Laboratory data

GaAs (for As4) was studied experimentally, and its heat of adsorption equals 0.58 eV.
Mo (polycrystal, mean desorption energy from Arrhenius fit of surface lifetime, per adatom, for K, 930 to 1330 K) was studied experimentally, and its heat of adsorption equals 2.5 eV.
Ni ((100) face, approximate value, physisorption, for Xe) was studied experimentally, and its heat of adsorption equals 0.22 eV.
As measured, W ((211) face, binding energy of single W adatom, for W, 20 K) is found to have a heat of adsorption of 7 eV.
As measured, Pd ((111) face, for NO) is found to have a heat of adsorption of 1.9 eV.
As measured, Ni (binding energy relative to free O atom, for O) is found to have a heat of adsorption of 4.9 eV.